composition & method & electron mobility [m²/(V s)] \\
\hline
Ge (corrected for carrier velocity spread, 300 K) & experiment & 0.39 \\